Values from experiment

Task: give the experimental result for TiB2 (P6/mmm, hexagonal).
Answer: elastic constant C44 267 GPa

Task: give the experimental result for Ge (77 K).
Answer: elastic constant C44 69 GPa

Q: What elastic constant C44 has been measured for KBr (300 K)?
A: 5.1 GPa.

Task: give the experimental result for Al2SiO5 (sillimanite).
Answer: elastic constant C44 122 GPa